Experimental results

## MnWO4 (hübnerite)
Experimental results
density: 7.2 g/cm³